Experimental results

V (at 633 nm) by measurement -> refractive index 2.35
BaCe(CO3)2F (R-3m, at 589 nm, huanghoite, in the basal plane) by measurement -> refractive index 1.768
FeOHSO4(H2O)3 (at 589 nm, least principal value) by measurement -> refractive index 1.516
Na0.23Ca0.77Al1.77Si2.23O8 (at 589 nm, bytownite (plagioclase), natural mineral, minor K and Fe, least principal value) by measurement -> refractive index 1.5657